Reported measurements

In the laboratory, Si3N4 (amorphous, film, approximate, with Si, Si3N4's edge is higher) shows a size of the conduction band offset of 2 eV.

According to lab measurements, ZrO2 (film, with Si, ZrO2's edge is higher) has a size of the conduction band offset of 1.23 eV.

According to lab measurements, Al2O3 (film, with Al0.3Ga0.7N, Al2O3's edge is higher) has a size of the conduction band offset of 2.1 eV.

In the laboratory, Ga2O3 (β, 40 nm HfO2 film on Ga2O3, assuming HfO2 tunnelling mass 0.11, with HfO2, HfO2's edge is higher, 298 K) shows a size of the conduction band offset of 1.3 eV.

In the laboratory, SiO2 (amorphous, film, barrier from low-resistivity Si electrode to thermally grown oxide, with Si, SiO2's edge is higher) shows a size of the conduction band offset of 3.25 eV.

In the laboratory, Ge (p-Ge on n- or p-GaAs, with GaAs) shows a size of the conduction band offset of 0.15 eV.

In the laboratory, Cu2ZnSnS4 (cliff type, surface Ar+ sputter cleaned, with CdS, Cu2ZnSnS4's edge is higher) shows a size of the conduction band offset of 0.33 eV.

According to lab measurements, GaAs (approximate value, abrupt heterojunction, with InAs, GaAs's edge is higher) has a size of the conduction band offset of 0.9 eV.